Experiments find that CsCl (cubic, 298 K) has a standard entropy of 101.2 J/(mol K). Experiment gives CaSO4 (orthorhombic, 298 K) a standard entropy of 106.7 J/(mol K). Experiment gives CuCl2 (298 K) a standard entropy of 108.4 J/(mol K). Experiment gives PtF6 (cubic, 298 K) a standard entropy of 242.7 J/(mol K). Experiment gives KCl (Fm-3m, cubic) a standard entropy of 82.55 J/(mol K). Experiments find that Ag2CrO4 has a standard entropy of 217.57 J/(mol K). Experiment gives MgS (cubic, 298 K) a standard entropy of 50.3 J/(mol K). Experiments find that TiBr2 has a standard entropy of 130.1 J/(mol K). Experiment gives BaSO4 (barite, 298 K) a standard entropy of 132 J/(mol K). Experiments find that Ni0.3Zn0.7Fe2O4 has a standard entropy of 154.4 J/(mol K). Experiments find that S (rhombic, from free-energy function at 298.15 K, 298.15 K) has a standard entropy of 31.93 J/(mol K). Experiment gives Fe2P (298 K) a standard entropy of 72.4 J/(mol K).